Laboratory data

| formula | static permittivity, measured |
|---|---|
| BaCl2 (anhydrous, 293 K) | 11.4 |
| TiO2 (tetragonal, at 100 kHz, along c, 299 K) | 190 |